{"formula": "NaAl3Si3O10(OH)2 (paragonite, Al/Si ordered, 298.15 K)", "source": "experimental", "standard entropy [J/(mol K)]": 277}
{"formula": "BaCl2(H2O)2 (monoclinic)", "source": "experimental", "standard entropy [J/(mol K)]": 203}
{"formula": "LiCl (298.15 K)", "source": "experimental", "standard entropy [J/(mol K)]": 59}
{"formula": "CdSnP2", "source": "experimental", "standard entropy [J/(mol K)]": 151}